Reported measurements

- Ba2DyZrO5.5 (Fm-3m): density (measured) 6.92 g/cm³
- CaCO3 (powder, ground filler powder): density (measured) 2.71 g/cm³
- Zn2(AsO4)(OH) (adamite): density (measured) 4.48 g/cm³
- SiO2 (C2/c, coesite, 298 K): density (measured) 2.92 g/cm³
- U (α, 83 K): density (measured) 19.247 g/cm³
- Pb3(CO3)2(OH)2 (P31m, hydrocerussite): density (measured) 6.7 g/cm³
- Mo2N (γ, fcc): density (measured) 9.46 g/cm³
- LiLuF4 (I41/a): density (measured) 6.15 g/cm³